Reported measurements

Na2Te2O6(H2O)1.5 by measurement -> monoclinic angle β 99.429 °
KMo2P3O13 (β) by measurement -> monoclinic angle β 106.96 °
Pb14Sb30O5S54 (scainiite, monoclinic) by measurement -> monoclinic angle β 104.09 °
Tl4Ge4Se10 (Tl4Ge4S10 type) by measurement -> monoclinic angle β 107.1 °
KAuCl4 by measurement -> monoclinic angle β 95.4 °
Sr2MnUO6 (powder, perovskite) by measurement -> monoclinic angle β 90.05 °
Ca2Al(OH)7(H2O)3 (hydrocalumite) by measurement -> monoclinic angle β 111 °
Sr4GaN3(CN2) (monoclinic, 150 K) by measurement -> monoclinic angle β 98.233 °
Cu3KS2 (CsAg3S2 type) by measurement -> monoclinic angle β 113.5 °
Na6Sn4Se11(H2O)22 (monoclinic) by measurement -> monoclinic angle β 95.81 °
RbMnF4 (monoclinic, 298 K) by measurement -> monoclinic angle β 90.775 °
Ca3Si2O7 (rankinite) by measurement -> monoclinic angle β 120 °